| compound | bond length [Å], experimental |
|---|---|
| NiCr2O4 (I41/amd, powder, tetragonally distorted spinel, longer of two independent distances, for Cr-O, 77 K) | 1.99 |
| FeNb3S6 (P6322, ordered 2s-NbS2 type, for Fe-S) | 2.44 |